compound, source, refractive index
"KCl (Fm-3m, at 589.33 nm, sylvite, in air)", lab-measured, 1.4904
RbI (at 750 nm), lab-measured, 1.633